Measured properties

Experiment gives LiIO3 (d31) a second-harmonic coefficient of 3.9 pm/V.
Experiments find that LiNbO3 (d31) has a second-harmonic coefficient of -5.3 pm/V.
Experiments find that AgI (at 1318 nm, hexagonal, d31) has a second-harmonic coefficient of 8.2 pm/V.
Experiment gives KH2PO4 (point group -42m, chi(2) xyz element, chi = 2d) a second-harmonic coefficient of 0.98 pm/V.
Experiments find that LiNbO3 (at 852 nm, d33, MgO-doped) has a second-harmonic coefficient of 28 pm/V.
Experiment gives BaTiO3 (at 1064.2 nm, tetragonal, d33) a second-harmonic coefficient of 6.8 pm/V.
Experiment gives BaB2O4 (at 1060 nm, β, d22) a second-harmonic coefficient of 2.2 pm/V.
Experiments find that AgGaS2 (I-42d, chalcopyrite, d36) has a second-harmonic coefficient of 13 pm/V.
Experiments find that LiNbO3 (R3c, d15) has a second-harmonic coefficient of -4.3 pm/V.
Experiment gives NH4H2PO4 (d36) a second-harmonic coefficient of 0.5 pm/V.
Experiment gives KTiOAsO4 (at 1064 nm, d31, relative to KTP) a second-harmonic coefficient of 2.9 pm/V.
Experiments find that BaB2O4 (at 1064 nm, β, d31, absolute value) has a second-harmonic coefficient of 0.04 pm/V.
Experiment gives PbTiO3 (at 1064 nm, tetragonal, class 4mm, d31) a second-harmonic coefficient of 38 pm/V.
Experiment gives PbNb4O11 (at 1064.2 nm, d15) a second-harmonic coefficient of 5.9 pm/V.
Experiments find that LiNbO3 (at 1064 nm, trigonal, d22, congruent) has a second-harmonic coefficient of 2.5 pm/V.
Experiments find that BaB2O4 (at 1060 nm, β, d16, sign undetermined) has a second-harmonic coefficient of 2 pm/V.